Measured properties

formula, source, activation energy of diffusion [kJ/mol]
"W5Si3 (silicide layer, W in Si powder with NaF activator, for Si, 1628 to 2143 K)", measured, 360
Ge (for P), measured, 240.7
"Se (hexagonal, for Se, along c, 425 to 488 K)", measured, 115.8
"ZnTe (for Zn, 1060 to 1220 K)", measured, 183
"Ti0.951Co0.049 (polycrystal, for Ti, 1076 to 1573 K)", measured, 160.4
"Al0.206Fe0.794 (polycrystal, for Fe)", measured, 263.8
"Pu0.966Ga0.034 (polycrystal, ε, 1.0 wt% Ga, for Pu, 847 to 917 K)", measured, 56.1
"Fe (α, bcc, for Fe)", measured, 239.3